Experiments find that Os (polycrystal, 573.2 K) has a resistivity of 17.8 μΩ cm. Experiments find that Ag (polycrystal, 900 K) has a resistivity of 5.64 μΩ cm. Experiments find that Pb (electrical conductivity, 100 K) has a resistivity of 6.67 μΩ cm. Experiment gives Ru (293 K) a resistivity of 8 μΩ cm. Experiment gives Cu (printed as conductivity, 273 K) a resistivity of 1.56 μΩ cm. Experiments find that W2C (β, 2273 K) has a resistivity of 125 μΩ cm. Experiment gives Nb2SnC (211 MAX phase, 300 K) a resistivity of 57.7 μΩ cm. Experiment gives Na (273 K) a resistivity of 4.35 μΩ cm.